| composition | effective paramagnetic moment [μB], measured |
|---|---|
| CrF3 (rhombohedral, for Cr) | 3.9 |
| Bi4Ti2.90Mn0.10O11.7 (layered perovskite, from susceptibility at this temperature, for Mn, 298 K) | 4.2 |
| Gd67Co33 (amorphous, metallic glass, per Gd atom, Co contribution neglected, for Gd) | 8.2 |
| DyBa2Cu3O6.8 (ceramic, for Dy) | 10.4 |